Reported measurements

- Pb (Fm-3m, fcc, 273 to 373 K): linear thermal expansion coefficient (measured) 29 10⁻⁶/K
- Co (P63/mmc, hcp (A3), mean, 273 to 373 K): linear thermal expansion coefficient (measured) 12.6 10⁻⁶/K
- La1.85Sr0.15CuO4 (along b, 293 K): linear thermal expansion coefficient (measured) 11 10⁻⁶/K
- Al2O3 (ceramic, 1073 K): linear thermal expansion coefficient (measured) 7.76 10⁻⁶/K
- B4C (293 to 373 K): linear thermal expansion coefficient (measured) 4.6 10⁻⁶/K
- Al2O3 (whisker, along its length): linear thermal expansion coefficient (measured) 7.7 10⁻⁶/K
- Be (commercial-purity grade S-200F): linear thermal expansion coefficient (measured) 11.4 10⁻⁶/K
- ThO2 (powder, average lattice expansion, along a): linear thermal expansion coefficient (measured) 9.67 10⁻⁶/K
- U (alpha, along c, 273 to 473 K): linear thermal expansion coefficient (measured) 21 10⁻⁶/K
- SiO2 (high cristobalite, 483 to 873 K): linear thermal expansion coefficient (measured) 5 10⁻⁶/K
- Pu (300 K): linear thermal expansion coefficient (measured) 47 10⁻⁶/K
- Mg (cph): linear thermal expansion coefficient (measured) 26.1 10⁻⁶/K